When Mg2TiO4 (tetragonal) is measured, the unit cell is c = 8.412 Å.
Researchers measured Na2RbC60 (powder, monoclinic polymer, 2.5 K) and found that its unit cell is a = 13.703 Å, b = 14.464 Å, c = 9.372 Å.
Researchers measured LaFeO3 (orthorhombic perovskite) and found that its unit cell is a = 5.565 Å, b = 5.556 Å, c = 7.855 Å.
When BaThO3 (perovskite, distorted perovskite, multiple cell) is measured, the unit cell is a = 8.96 Å, b = 8.96 Å, c = 8.96 Å.
When Cu6.6S4 (Fm-3m, digenite (high form)) is measured, the unit cell is a = 5.51 Å.
Researchers measured Rb2Hf(S2O7)3(H2SO4) and found that its unit cell is a = 7.808 Å, b = 11.303 Å, c = 13.708 Å.
When ZnO is measured, the unit cell is a = 3.25 Å, c = 5.2 Å.
When La (293 K) is measured, the unit cell is a = 3.77 Å, c = 12.16 Å.
When NH4IO3 (orthorhombic) is measured, the unit cell is a = 6.41 Å, b = 9.171 Å, c = 6.381 Å.
When CoNb3S6 (P6322, powder, ordered 2s-NbS2 superstructure) is measured, the unit cell is a = 5.768 Å, c = 11.886 Å.
When ZnRbPO4 (NH4LiSO4-type framework) is measured, the unit cell is a = 8.855 Å, b = 5.408 Å, c = 8.956 Å.
Researchers measured Ag2Sr3Ge2S8 (cubic) and found that its unit cell is a = 14.092 Å.
Researchers measured KCl and found that its unit cell is a = 6.25 Å.
Researchers measured Rh0.808W0.192 (P63/mmc, hcp epsilon) and found that its unit cell is a = 2.708 Å, c = 4.328 Å.
Researchers measured Ba(Er0.5Re0.5)O3 ((NH4)3FeF6 type ordered perovskite) and found that its unit cell is a = 8.354 Å.
Researchers measured SnCl2 (orthorhombic) and found that its unit cell is a = 7.79 Å, b = 9.2 Å, c = 4.41 Å.
Researchers measured ThC (Fm-3m, NaCl type) and found that its unit cell is a = 5.35 Å.
When CuBGeSe4 (tetragonal) is measured, the unit cell is a = 5.596 Å, c = 5.478 Å.
When Ba2PI (R-3m, anti-α-NaFeO2 type) is measured, the unit cell is a = 4.68 Å, c = 24.69 Å.
Researchers measured Pb3Dy(PO4)3 (I-43d, powder, eulytite) and found that its unit cell is a = 10.293 Å.
When Gd (Im-3m, bcc, 1535 K) is measured, the unit cell is a = 4.06 Å.
When CuPrO2 (R-3m, delafossite) is measured, the unit cell is a = 3.752 Å, c = 17.086 Å.
Researchers measured CaTiSiO5 (titanite, natural crystal, minor Nb and W; P21/a setting) and found that its unit cell is b = 8.712 Å.
Researchers measured PbO (yellow, orthorhombic) and found that its unit cell is a = 5.47 Å, b = 4.733 Å, c = 5.871 Å.